Task: give the experimental result for ThN (Fm-3m, NaCl type).
Answer: formation enthalpy -389 kJ/mol

Task: give the experimental result for Cu2O (298.15 K).
Answer: formation enthalpy -173.1 kJ/mol

Task: give the experimental result for CaCO3 (298 K).
Answer: formation enthalpy -1210 kJ/mol

Q: What formation enthalpy has been measured for TiO (nonstoichiometric compound, 298 K)?
A: -518.4 kJ/mol.

Task: give the experimental result for Pt5Se4 (monoclinic, 298 K).
Answer: formation enthalpy -242.7 kJ/mol

Q: What formation enthalpy has been measured for FeS (298 K)?
A: -95.06 kJ/mol.

Q: What formation enthalpy has been measured for KBr (298.15 K)?
A: -393.8 kJ/mol.

Q: What formation enthalpy has been measured for SbF3 (298 K)?
A: -909 kJ/mol.